Values from experiment

Researchers measured Bi2O3 and found that its formation enthalpy is -135.5 kcal/mol.
When Co3C (298 K) is measured, the formation enthalpy is 4 kcal/mol.